K2Na2Sn3S8 is known to have a band gap of 2.38 eV. What is the band gap of KGd(WO4)2? It is 4.3 eV.